Experimental results

Experiment gives LiTaO3 (approximate) a ferroelectric Curie temperature of 650 °C.

Experiment gives Pb3MgTa2O9 (perovskite) a ferroelectric Curie temperature of -90 °C.

Experiment gives Pb0.925Bi0.05(Zr0.93Ti0.07)O3 (ceramic) a ferroelectric Curie temperature of 204 °C.

Experiments find that Ba0.85Ca0.15Ti0.9Zr0.1O3 (ceramic, R-O-T phase boundary) has a ferroelectric Curie temperature of 82 °C.

Experiments find that K0.467775Na0.467775Li0.05445Ag0.01Nb0.99Ta0.01O3 (ceramic, perovskite) has a ferroelectric Curie temperature of 462 °C.

Experiment gives Ba0.67Sr0.33TiO3 (ceramic, perovskite) a ferroelectric Curie temperature of 25 °C.

Experiment gives Pb0.99Mo0.01Zr0.52Ti0.47O3 (ceramic, sintered in oxygen) a ferroelectric Curie temperature of 408 °C.

Experiments find that Bi0.43Pb0.57Sc0.43Ti0.57O3 (rhombohedral perovskite, tetragonal to cubic; rhombohedral-tetragonal transition at 349 C) has a ferroelectric Curie temperature of 404 °C.

Experiment gives Bi0.47Na0.47Ba0.06TiO3 (ceramic, perovskite, listed Curie point; depolarises to antiferroelectric near 140 C) a ferroelectric Curie temperature of 288 °C.

Experiments find that SrBi4Ti4O15 (Aurivillius, approximate) has a ferroelectric Curie temperature of 530 °C.

Experiments find that Pb3NiTa2O9 (perovskite) has a ferroelectric Curie temperature of -180 °C.

Experiments find that PbNb2O6 (tungsten bronze) has a ferroelectric Curie temperature of 575 °C.

Experiment gives ((K0.5Na0.5)0.95Li0.05Nb0.93Sb0.07O3)0.98(BaZrO3)0.02 (ceramic, 001-textured, F001 85%, approximate) a ferroelectric Curie temperature of 240 °C.

Experiment gives BaTiO3 (perovskite, transition to cubic phase) a ferroelectric Curie temperature of 120 °C.

Experiment gives (Bi0.5Na0.5TiO3)0.92(BaTi0.95Hf0.05O3)0.08 a ferroelectric Curie temperature of 259 °C.

Experiment gives Pb(Zr0.51Ti0.49)O3 (ceramic, sol-gel) a ferroelectric Curie temperature of 400 °C.

Experiment gives Pb(Zr0.9Ti0.1)O3 (film, rhombohedral) a ferroelectric Curie temperature of 260 °C.

Experiments find that Pb(Zr0.49Ti0.51)0.94Mn0.021Sb0.016Dy0.012W0.012O3 (P4mm, ceramic, tetragonal perovskite, at 1 kHz, heating) has a ferroelectric Curie temperature of 284 °C.

Experiments find that Ba0.94Sr0.06Zr0.18Ti0.82O3 (film, 3 um thick film) has a ferroelectric Curie temperature of 39 °C.

Experiments find that LiTaO3 (near-stoichiometric) has a ferroelectric Curie temperature of 703 °C.

Experiment gives BaTi0.9Zr0.1O3 (ceramic) a ferroelectric Curie temperature of 90 °C.

Experiment gives PbNb2O6 (ceramic, about 93% dense) a ferroelectric Curie temperature of 534 °C.

Experiments find that PbSc0.285Nb0.285Ti0.43O3 (ceramic) has a ferroelectric Curie temperature of 248 °C.

Experiment gives BaTiO3 (temperature where piezoelectricity is lost) a ferroelectric Curie temperature of 120 °C.